- W2Hf (incongruent (peritectic)): melting point (experimental) 2650 °C